Experimental results

Bi12SiO20 | experimental | melting point 895 °C